Values from experiment

According to lab measurements, CuBr2 (monoclinic) has a standard entropy of 118 J/(mol K). According to lab measurements, ThRu (orthorhombic, 298 K) has a standard entropy of 61.3 J/(mol K).